{"formula": "RbBr (for Rb-Br)", "source": "measured", "bond length [Å]": 3.42}
{"formula": "GaH2P3O10 (acidic O-H, first of two hydrogen bonds, for O-H)", "source": "measured", "bond length [Å]": 0.86}
{"formula": "ReP4 (Pbca, average, P atoms with three P neighbours, for P-P)", "source": "measured", "bond length [Å]": 2.196}
{"formula": "B2MgNi2.5 (P6222, for B-B)", "source": "measured", "bond length [Å]": 1.81}
{"formula": "KNiF3 (Pm-3m, perovskite, for Ni-F)", "source": "measured", "bond length [Å]": 2.01}
{"formula": "Na2Al2Si3O10(H2O)2 (natrolite, water molecule, first H, for O-H)", "source": "measured", "bond length [Å]": 0.98}
{"formula": "In (shorter of two neighbour distances, for In-In)", "source": "measured", "bond length [Å]": 3.24}
{"formula": "SbCl4F (shorter of the listed distances for this pair, for Sb-Cl)", "source": "measured", "bond length [Å]": 2.25}
{"formula": "S12(CS2) (R-3m, rhombohedral, mean within S12 ring, for S-S)", "source": "measured", "bond length [Å]": 2.054}
{"formula": "BaBiO3 (C2/m, type 2 polymorph, monoclinic I2/m, Bi1-O1 bond, for Bi-O, 298 K)", "source": "measured", "bond length [Å]": 2.207}
{"formula": "Kr (Fm-3m, fcc, extrapolated to 0 K and zero pressure, for Kr-Kr, 0 K)", "source": "measured", "bond length [Å]": 4.01}
{"formula": "PCl5 (in octahedral PCl6- anion, for P-Cl)", "source": "measured", "bond length [Å]": 2.06}
{"formula": "Cr(NH3)6HgCl5 (Fd-3c, axial Cl, for Hg-Cl)", "source": "measured", "bond length [Å]": 2.518}
{"formula": "SnAs (NaCl type, for Sn-As)", "source": "measured", "bond length [Å]": 2.84}
{"formula": "AgNpO2(SeO3) (β, Se(2) site, for Se-O)", "source": "measured", "bond length [Å]": 1.704}
{"formula": "La0.95Sr0.05FeO3 (Fe-O1 bond, for Fe-O)", "source": "measured", "bond length [Å]": 1.9979}
{"formula": "CaSO4(H2O)2 (gypsum, for S-O)", "source": "measured", "bond length [Å]": 1.459}
{"formula": "CaGeO3 (garnet, average, 4-coordinated Ge, for Ge-O)", "source": "measured", "bond length [Å]": 1.78}
{"formula": "Cu(OH)Cl (α, monoclinic, shortest of several distances, for Cu-O)", "source": "measured", "bond length [Å]": 2}
{"formula": "LiH2PO3 (Pna21, shortest of three P-O distances, for P-O)", "source": "measured", "bond length [Å]": 1.496}
{"formula": "HNaBeSi3O8 (Pnma, epididymite, shortest, Si(3)-O(9), for Si-O)", "source": "measured", "bond length [Å]": 1.586}
{"formula": "ZnO (P63mc, wurtzite, average of the four bonds, for Zn-O)", "source": "measured", "bond length [Å]": 1.988}
{"formula": "TiO2 (P42/mnm, rutile, apical bonds, for Ti-O)", "source": "measured", "bond length [Å]": 1.98}
{"formula": "V3O5 (P2/c, low-temperature monoclinic, V(11)-O(21), second of three, for V-O, 298 K)", "source": "measured", "bond length [Å]": 1.965}
{"formula": "ZrSe3 (P21/m, ZrSe3 type, within the chain (prism), for Zr-Se)", "source": "measured", "bond length [Å]": 2.708}
{"formula": "RuP2 (Pnnm, powder, marcasite, two of the six bonds, for Ru-P)", "source": "measured", "bond length [Å]": 2.347}
{"formula": "Mg2SiO4 (Pnma, forsterite, mean over Mg(2) octahedron, for Mg-O, 298 K)", "source": "measured", "bond length [Å]": 2.129}
{"formula": "Sm2O3 (for Sm-O)", "source": "measured", "bond length [Å]": 2.35}
{"formula": "IrAs2 (P21/c, arsenopyrite type, anion-anion bond, for As-As, 298 K)", "source": "measured", "bond length [Å]": 2.48}
{"formula": "BiPS4 (Ibca, shortest, for P-S)", "source": "measured", "bond length [Å]": 2}
{"formula": "Mg2Al2SiO5(OH)4 (amesite, tetrahedron mean, site T1, for Si-O)", "source": "measured", "bond length [Å]": 1.639}
{"formula": "CrF2 (shortest of three distinct Cr-F distances, for Cr-F)", "source": "measured", "bond length [Å]": 1.98}